[experimental] AlN (film, acceptor, heavily Mg-doped (about 2e19 cm-3), for Mg): defect level above the valence band = 0.63 eV